Experimental results

Q: What density has been measured for AlN (ceramic, bulk density)?
A: 3.3 g/cm³.

Task: give the experimental result for U (β, high-temperature phase).
Answer: density 18 g/cm³

Q: What density has been measured for BN (hexagonal (h-BN))?
A: 2.3 g/cm³.

Q: What density has been measured for KAlSi2O6 (I41/a, leucite)?
A: 2.5 g/cm³.

Task: give the experimental result for PbTeO3 (cubic).
Answer: density 7.5 g/cm³

Task: give the experimental result for Pb3P2S8 (cubic).
Answer: density 4.8 g/cm³

Q: What density has been measured for SrO (Fm-3m, halite type)?
A: 5 g/cm³.

Task: give the experimental result for BiOCl (P4/nmm, bismoclite, measured specific gravity).
Answer: density 7.7 g/cm³

Q: What density has been measured for Na2Ce(SO4)3(H2O)3 (298 K)?
A: 3.1 g/cm³.

Q: What density has been measured for La1.85Sr0.15CuO4 (I4/mmm, powder, tetragonal, 298 K)?
A: 7 g/cm³.

Task: give the experimental result for BaGa2Se4 (Cccm, SrAl2Se4 type, directly measured density).
Answer: density 4.8 g/cm³

Q: What density has been measured for Ne (solid, 20 K)?
A: 1.4 g/cm³.

Q: What density has been measured for K2Mg(SeO4)2(H2O)6 (monoclinic)?
A: 2.4 g/cm³.

Q: What density has been measured for Ca2Si2O5(OH)2(H2O) (Fdd2, suolunite, calculated from X-ray cell)?
A: 2.7 g/cm³.

Q: What density has been measured for NaCa5Al10Si3P5O36(H3O2)6(H2O)8 (viseite)?
A: 2.2 g/cm³.

Task: give the experimental result for Tl5Sb5As8S22 (P21/c, rebulite, calculated from X-ray cell).
Answer: density 4.9 g/cm³